Measured properties

formula	density (experimental) [kg/m³]
CaSO4 (Cmcm, anhydrite)	2920
B (tetragonal)	2340
Fe (1473 K)	7492
Tl (400 K)	11730
Zn(CN)2 (298 K)	1852
Co (293 K)	8780
Al (rounded engineering mean value, 293 K)	2700
TiO2 (P42/mnm, rutile, 100 K)	4280
Eu (bcc, 293 K)	5259
CeB6 (Pm-3m, CaB6 type)	4870
Sn	7330
Fe (polycrystal, wrought iron, commercial magnetic grade)	7860
KClO3 (298 K)	2320
(ZrO2)0.8212(Y2O3)0.1788 (cubic, 293 K)	5829
Al2O3 (R-3c, sapphire, 400 K)	3960
Ca (600 K)	1517
Nb (200 K)	8590
Au (Fm-3m, fcc, solid at the melting point, 1336 K)	18280
Ca4Al2O7(H2O)19 (α2 polytype)	1802
Re (polycrystal, 100 K)	21070
Mn0.15Zn0.85Fe2O4 (Fd-3m, powder, spinel, X-ray density, nanocrystalline, nominal composition, secondary Fe2O3 phase present)	5314.1
Al (commercially pure)	2704
Na2SO4 (Fddd, thenardite (V))	2665
Nd (293 K)	7058